Ni3(Fe(CN)6)2 (for Fe, 4.2 K) | experimental | hyperfine field 269 kOe
FeOOH (akaganeite (β), third of three subspectra, for Fe, 4 K) | experimental | hyperfine field 473 kOe
Fe3O4 (magnetite, larger-field sextet, natural magnetite in fault gouge, for Fe) | experimental | hyperfine field 488.6 kOe
FeOOH (goethite, magnetically ordered, not superparamagnetic, for Fe, 298 K) | experimental | hyperfine field 390 kOe
Fe (electrochemically reduced particles on carbon electrode in 4 M KOH, for Fe) | experimental | hyperfine field 330 kOe
Fe3O4 (A sites, for Fe, 300 K) | experimental | hyperfine field 495 kOe
Fe2O3 (maghemite, component with isomer shift 0.39 mm/s, for Fe, 300 K) | experimental | hyperfine field 503 kOe
RbFeF4 (powder, α, for Fe, 80 K) | experimental | hyperfine field 457 kOe
Sr0.85La0.15FeO2.575 (brownmillerite-type, tetrahedral site, for Fe, 298 K) | experimental | hyperfine field 411 kOe
Fe3(PO4)2(H2O)4 (Fe site 2, for Fe, 4.2 K) | experimental | hyperfine field 362 kOe
Ni0.53Fe2.43O4 (spinel, unresolved sextet of tetrahedral and octahedral Fe3+ with some Fe2+, for Fe, 87 K) | experimental | hyperfine field 516 kOe
Ca0.7Y2.3Sn0.7Fe4.3O12 (garnet, octahedral a site, for Sn, 77 K) | experimental | hyperfine field 188 kOe